According to lab measurements, Sn(SO4)2 (relative to grey Sn, for Sn) has an isomer shift of -1.9 mm/s.

According to lab measurements, Fe0.924Mn0.076 (polycrystal, bcc, relative to alpha-Fe; Fe with 0 Mn nearest neighbours, for Fe, 298 K) has an isomer shift of 0.005 mm/s.

In the laboratory, (NH4)2OsCl6 (36.2 keV line of 189Os, relative to 189Ir metal source, for Os) shows an isomer shift of 1 mm/s.

In the laboratory, BaFe10Mn2O19 (hexaferrite, 2a site, relative to alpha-Fe, for Fe, 80 K) shows an isomer shift of 0.28 mm/s.

According to lab measurements, Ca3Fe2(SiO4)3 (andradite, against alpha-Fe, octahedral site, for Fe, 298 K) has an isomer shift of 0.38 mm/s.

According to lab measurements, KI (129I 27.8 keV, against CuI, for I) has an isomer shift of -0.062 mm/s.

In the laboratory, Eu2O3 (powder, cubic, vs EuF3, for Eu, 298 K) shows an isomer shift of 1 mm/s.

According to lab measurements, Fe0.832Mn0.168 (polycrystal, ε, relative to α-Fe at 298 K, for Fe, 298 K) has an isomer shift of -0.14 mm/s.

According to lab measurements, (NH4)2FeF5 (α, relative to metallic iron at 300 K, for Fe, 77 K) has an isomer shift of 0.54 mm/s.

In the laboratory, FeOOH (γ, against metallic Fe, for Fe, 300 K) shows an isomer shift of 0.35 mm/s.

According to lab measurements, KAu(CN)4 (relative to Au/Pt source at 4.2 K, for Au, 4.2 K) has an isomer shift of 4.1 mm/s.

According to lab measurements, FeCl2(H2O)2 (relative to Fe metal, for Fe, 78 K) has an isomer shift of 1.1 mm/s.

According to lab measurements, Fe0.803Mn0.197 (polycrystal, ε, relative to α-Fe at 298 K, for Fe, 298 K) has an isomer shift of -0.14 mm/s.

In the laboratory, Ba0.4La0.6CoO3 (relative to Fe metal; high-energy line, high-spin trivalent site, for Fe, 295 K) shows an isomer shift of 0.48 mm/s.

According to lab measurements, FeOOH (powder, lepidocrocite (γ), relative to α-Fe, for Fe, 298 K) has an isomer shift of 0.35 mm/s.

According to lab measurements, Na4SnS4(H2O)14 (relative to BaSnO3 source at room temperature, for Sn, 77 K) has an isomer shift of 1.2 mm/s.

In the laboratory, InSb (relative to 121Sb in SnO2, for Sb, 80 K) shows an isomer shift of -8.2 mm/s.

In the laboratory, Eu0.05WO3 (relative to EuF3, for Eu, 80 K) shows an isomer shift of -0.05 mm/s.

In the laboratory, (NH4)2OsCl6 (69.6 keV line of 189Os, relative to 189Ir metal source, for Os) shows an isomer shift of 0.043 mm/s.

In the laboratory, PbSnS3 (relative to BaSnO3 source, for Sn) shows an isomer shift of 1.1 mm/s.

In the laboratory, FeHf2 (Fd-3m, Ti2Ni type, relative to alpha-Fe, for Fe, 298 K) shows an isomer shift of -0.12 mm/s.

In the laboratory, Fe2O3 (hematite, relative to alpha-Fe; hematite in coal coke, for Fe, 298 K) shows an isomer shift of 0.37 mm/s.

According to lab measurements, TmFe4B (against alpha-Fe, 6i site, 1 B neighbour, for Fe, 300 K) has an isomer shift of -0.2 mm/s.

In the laboratory, Y3Fe5O12 (garnet, against 310 stainless steel; octahedral site, for Fe, 298 K) shows an isomer shift of 0.57 mm/s.

According to lab measurements, EuS (153Eu, relative to EuF3, for Eu) has an isomer shift of 14 mm/s.

In the laboratory, AuI (relative to 197Pt/Pt source, for Au, 4.2 K) shows an isomer shift of -1.3 mm/s.

According to lab measurements, Fe2Te3O9 (relative to metallic Fe; source at 80 K, for Fe, 4.2 K) has an isomer shift of 0.51 mm/s.

In the laboratory, FeF2 (relative to stainless steel, octahedral Fe2+, includes second-order Doppler shift, for Fe) shows an isomer shift of 1.5 mm/s.

In the laboratory, KFe(Fe(CN)6) (soluble Prussian blue, high-spin Fe3+ site, against sodium nitroprusside, for Fe, 1.6 K) shows an isomer shift of 0.81 mm/s.

According to lab measurements, EuMo6S8 (relative to EuF3, for Eu, 4.2 K) has an isomer shift of -13 mm/s.

In the laboratory, NaTaO3 (powder, relative to Ta metal absorber, for Ta, 298 K) shows an isomer shift of -13 mm/s.

In the laboratory, FeNb0.8W0.2O4 (Fe2+ doublet, relative to Rh matrix, for Fe, 300 K) shows an isomer shift of 0.9 mm/s.